Experimental results

According to lab measurements, Zn5.5Ca2.5(AlO2)16(PO2)16(H3O2)16(H2O)32 (kehoeite) has a density of 2.34 g/cm³. In the laboratory, MnSe (Fm-3m, NaCl type) shows a density of 5.59 g/cm³. In the laboratory, Sn2P2O7 (amorphous, amorphous powder, 289.6 K) shows a density of 4.009 g/cm³. In the laboratory, TlCl0.7Br0.3 (KRS-6, nominal composition, 298 K) shows a density of 7.192 g/cm³. According to lab measurements, ZnAl2O4 (gahnite, given as specific gravity) has a density of 4.62 g/cm³. According to lab measurements, VB2 has a density of 5 g/cm³. In the laboratory, Ag4TeS (cervelleite, X-ray density) shows a density of 8.53 g/cm³. According to lab measurements, WCl4 (C2/m) has a density of 4.624 g/cm³.